Values from experiment

[measured] Si32C13N55 (P31c, film, α-Si3N4 type, nanocrystalline layer in ECR-CVD film): unit cell = a = 7.82 Å, c = 5.73 Å
[measured] ZrRh3 (Pm-3m, Cu3Au type): unit cell = a = 3.921 Å
[measured] CaMn(SiO3)2 (johannsenite, diopside type): unit cell = c = 5.27 Å
[measured] LaMnO3 (orthorhombic perovskite): unit cell = a = 5.531 Å, c = 7.742 Å
[measured] CuMgSb (F-43m, MgAgAs type): unit cell = a = 6.152 Å
[measured] PuAl3 (P63/mmc, PuAl3 type): unit cell = c = 14.4 Å
[measured] Fe2.16Si0.84O4 (Fd-3m, spinel): unit cell = a = 8.254 Å
[measured] Pb(Er0.5Nb0.5)O3 (pseudomonoclinic perovskite, pseudomonoclinic perovskite subcell of orthorhombic Bmm2): unit cell = a = 4.216 Å, b = 4.087 Å, c = 4.216 Å
[measured] LiInS2 (as-grown, yellowish): unit cell = a = 6.89 Å, b = 8.053 Å, c = 6.478 Å
[measured] Er (hexagonal): unit cell = a = 3.56 Å, c = 5.59 Å
[measured] SrPbO3 (orthorhombic perovskite): unit cell = a = 5.864 Å, b = 5.949 Å, c = 8.336 Å
[measured] Cs2LiLuBr6 (6L (HT-K2LiAlF6 type)): unit cell = a = 7.759 Å, c = 19.196 Å
[measured] Kr (Fm-3m, fcc, 15 K): unit cell = a = 5.65 Å
[measured] Ge3SbInTe6 (trigonal): unit cell = a = 4.198 Å, c = 62.162 Å
[measured] PbMnTeO6 (kuranakhite, orthorhombic): unit cell = a = 5.11 Å, b = 8.91 Å, c = 5.32 Å
[measured] CaTiF5 (CaCrF5 type): unit cell = a = 9.1 Å, b = 6.577 Å, c = 7.7 Å
[measured] Nd1.85Th0.15CuO4 (I4/mmm, T', slightly oxygen deficient (O4-y)): unit cell = a = 3.954 Å, c = 12.118 Å
[measured] AsS (realgar): unit cell = a = 9.27 Å, b = 13.5 Å, c = 6.56 Å
[measured] Na (Im-3m, bcc, near the 23 K bcc-hcp transformation): unit cell = a = 4.23 Å
[measured] Sn1.2Ti0.8S3 (orthorhombic): unit cell = a = 8.899 Å, b = 3.605 Å, c = 13.506 Å
[measured] NbH0.89 (orthorhombic, gamma 89.4 deg, 298 K): unit cell = a = 4.83 Å, b = 4.89 Å, c = 3.44 Å
[measured] CsH2PO4 (monoclinic, paraelectric, non-primitive B2_1/m setting, doubled cell, 298 K): unit cell = a = 4.872 Å, b = 6.369 Å, c = 15.05 Å
[measured] La0.6Lu2.1Sm0.3Ga0.9Fe4.1O12 (Ia-3d, film, garnet): unit cell = a = 12.383 Å
[measured] LaFe0.7Ni0.3O3 (powder, orthorhombic perovskite): unit cell = a = 5.511 Å, b = 7.808 Å, c = 5.537 Å
[measured] GaSe (P-6, hexagonal, 8 atoms per cell): unit cell = a = 3.74 Å, c = 15.92 Å
[measured] KCuF3 (I4/mcm, tetragonal distorted perovskite): unit cell = a = 5.855 Å, c = 7.852 Å
[measured] Ba3Ce2(CO3)5F2 (cebaite): unit cell = a = 21.426 Å, b = 5.035 Å, c = 13.24 Å
[measured] NaTaO3 (orthorhombic perovskite, Pbnm): unit cell = a = 5.481 Å, b = 5.524 Å, c = 7.795 Å
[measured] BN (γ, rhombohedral): unit cell = a = 2.504 Å, c = 10.01 Å
[measured] Ca3Al2(SiO4)3 (grossular, monoclinic, natural crystal, after heating): unit cell = a = 11.837 Å, b = 11.84 Å, c = 11.836 Å
[measured] Al2(UO2)(PO4)2(OH)2(H2O)8 (furongite, triclinic): unit cell = a = 19.271 Å, b = 14.173 Å, c = 12.136 Å
[measured] Co(CN)2 (anhydrous): unit cell = a = 10.12 Å